{"formula": "Zn (corrected to 0 K, 0 K)", "source": "measured", "cohesive energy [kcal/mol]": 32}
{"formula": "Rb2O (Fm-3m, antifluorite)", "source": "measured", "cohesive energy [kcal/mol]": 178}
{"formula": "Zr (0 K)", "source": "measured", "cohesive energy [kcal/mol]": 146}
{"formula": "W (heat of atomisation at 298 K, 298 K)", "source": "measured", "cohesive energy [kcal/mol]": 203}
{"formula": "Li (heat of sublimation at 298 K, 298 K)", "source": "measured", "cohesive energy [kcal/mol]": 37}
{"formula": "Mo (Im-3m, bcc, atomization enthalpy at 298 K, 298 K)", "source": "measured", "cohesive energy [kcal/mol]": 157}
{"formula": "Mg (P63/mmc, A3, heat of sublimation at 298 K, 298 K)", "source": "measured", "cohesive energy [kcal/mol]": 35}
{"formula": "Na (heat of formation of gaseous atoms)", "source": "measured", "cohesive energy [kcal/mol]": 26}
{"formula": "P (at 298.15 K or the melting point, not 0 K)", "source": "measured", "cohesive energy [kcal/mol]": 79}
{"formula": "HfB2 (derived from formation enthalpy at 298 K)", "source": "measured", "cohesive energy [kcal/mol]": 494}
{"formula": "Hf (enthalpy of atomization at 300 K, 300 K)", "source": "measured", "cohesive energy [kcal/mol]": 150}
{"formula": "Be (enthalpy of atomisation at 298.15 K, 298.15 K)", "source": "measured", "cohesive energy [kcal/mol]": 78}
{"formula": "Ga (pseudotetragonal, heat of sublimation)", "source": "measured", "cohesive energy [kcal/mol]": 65}
{"formula": "P4O10 (amorphous, atomization enthalpy at 298 K, 298 K)", "source": "measured", "cohesive energy [kcal/mol]": 1630}
{"formula": "Pd (sublimation enthalpy at 298 K, 298 K)", "source": "measured", "cohesive energy [kcal/mol]": 93}
{"formula": "Ba (heat of sublimation, 0 K)", "source": "measured", "cohesive energy [kcal/mol]": 42}
{"formula": "W (heat of sublimation, approximate)", "source": "measured", "cohesive energy [kcal/mol]": 210}
{"formula": "Ne (Fm-3m, fcc, extrapolated to 0 K, 0 K)", "source": "measured", "cohesive energy [kcal/mol]": 0.45}
{"formula": "Sm (heat of formation of gaseous atoms)", "source": "measured", "cohesive energy [kcal/mol]": 50}
{"formula": "Pr (heat of formation of gaseous atoms)", "source": "measured", "cohesive energy [kcal/mol]": 85}
{"formula": "Ta (sublimation enthalpy at 298 K, 298 K)", "source": "measured", "cohesive energy [kcal/mol]": 200}
{"formula": "Mn (enthalpy of atomization at 300 K, 300 K)", "source": "measured", "cohesive energy [kcal/mol]": 67}
{"formula": "Re (P63/mmc, A3, heat of sublimation at 298 K, 298 K)", "source": "measured", "cohesive energy [kcal/mol]": 185}
{"formula": "C (graphite, enthalpy of atomization from standard state, 298 K)", "source": "measured", "cohesive energy [kcal/mol]": 172}